As (crystallised, mean over the temperature range, 294 to 341 K) | measured | heat capacity 26 J/(mol K)
Al (conductor-grade aluminium wire) | measured | heat capacity 24 J/(mol K)
Fe (293 K) | measured | heat capacity 26 J/(mol K)
Si (hyper-pure grade, 298.41 K) | measured | heat capacity 20 J/(mol K)
ZnS (F-43m, zincblende, 300 K) | measured | heat capacity 46 J/(mol K)
Ag (ordinary temperatures) | measured | heat capacity 26 J/(mol K)
Mg (273 to 373 K) | measured | heat capacity 25 J/(mol K)
Mo2C (298.15 K) | measured | heat capacity 60 J/(mol K)
Cu (99.95% Cu, 293 K) | measured | heat capacity 24 J/(mol K)
NaCN (cubic) | measured | heat capacity 70 J/(mol K)
Al (fcc) | measured | heat capacity 25 J/(mol K)
Sb2S3 (298 K) | measured | heat capacity 118 J/(mol K)
Na2CO3 (298 K) | measured | heat capacity 110 J/(mol K)
TaC0.84 (ordered state, 298.16 K) | measured | heat capacity 35 J/(mol K)
Se (P3121, trigonal (metallic form)) | measured | heat capacity 25 J/(mol K)
Al (technically pure, 298 K) | measured | heat capacity 24 J/(mol K)